Reported measurements

Task: give the experimental result for LiBr (cubic, 298 K).
Answer: density 3.46 g/cm³

Task: give the experimental result for (NH4)4ThF8 (P-1, calculated from X-ray cell).
Answer: density 3.06 g/cm³

Task: give the experimental result for NbC (face-centred cubic).
Answer: density 7.82 g/cm³

Task: give the experimental result for ZnS (300 K).
Answer: density 4.09 g/cm³

Q: What density has been measured for Y2O3 (theoretical (fully dense))?
A: 5.03 g/cm³.

Task: give the experimental result for FeSO4(NH4)2SO4(H2O)6 (given as specific gravity).
Answer: density 1.864 g/cm³

Task: give the experimental result for CsMnCrF6 (cubic).
Answer: density 4.086 g/cm³

Task: give the experimental result for Cu7SiS5I (cubic, calculated from X-ray cell).
Answer: density 5.13 g/cm³